| Crystal | Band gap (eV) |
|---|---|
| lithium zinc phosphide (LiZnP) | 2.04 |
| lead selenohypodiphosphate | 1.88 |
| AuPb3 | 0 |
| lead(II) telluride | 0.31 |